Experimental results

Al2SiO4F1.9(OH)0.1 (at 589 nm, topaz, F content inferred from gamma index, greatest principal value, 298 K) was studied experimentally, and its refractive index equals 1.6226.

CaMg(CO3)2 (dolomite, single value for birefringent mineral) was studied experimentally, and its refractive index equals 1.62.

BeAl2O4 (Pnma, at 589 nm, chrysoberyl, alexandrite variety, Cr-bearing, greatest principal value) was studied experimentally, and its refractive index equals 1.755.

AgInSe2 (at 1050 nm, in the basal plane) was studied experimentally, and its refractive index equals 2.8265.